Laboratory data

In the laboratory, SiC (F-43m, polycrystal, at 1152 nm, β, CVD) shows a refractive index of 2.576.

According to lab measurements, Rb2Ni(SO4)2(H2O)6 (at 718 nm, least principal value) has a refractive index of 1.4861.

According to lab measurements, TiO2 (film, at 600 nm, deposited on substrate at 300 C, 298 K) has a refractive index of 2.39.

According to lab measurements, Ca2Al2.86Fe0.14Si3O13H (Pnma, at 589 nm, zoisite, natural, minor impurities, least principal value) has a refractive index of 1.699.

According to lab measurements, ZnSe (at 5000 nm, Kodak Irtran 4) has a refractive index of 2.432.

In the laboratory, CaV6O16(H2O)9 (at 671 nm, hewettite, least principal value) shows a refractive index of 1.77.

According to lab measurements, BaF2 (at 2500 nm) has a refractive index of 1.5.

According to lab measurements, CaF2 (at 589 nm, fluorite) has a refractive index of 1.4339.